Values from experiment

| compound | melting point [°C], measured |
|---|---|
| CrO3 | 190 |
| NaAlSi3O8 (albite) | 1120 |
| NbBe2 (incongruent) | 1630 |
| GaSb (F-43m, zincblende) | 720 |
| Pu (epsilon, body-centred cubic, approximate value) | 640 |
| U6Ni (incongruent, peritectic decomposition) | 754 |
| UAl3 (Pm-3m, AuCu3 type, incongruent, peritectic) | 1350 |
| Ti3Au | 1392 |
| AlCl3 (under 1700 mm Hg pressure) | 192.6 |
| CsZnF3 | 587 |
| HgTe (F-43m, zincblende) | 673 |
| P (P4 molecular solid) | 44 |
| Al2(MoO4)3 (approximate) | 950 |
| NF3 (solid) | -208.5 |
| KBrO3 (decomposition listed at 370 C) | 434 |
| K2TaF7 | 730 |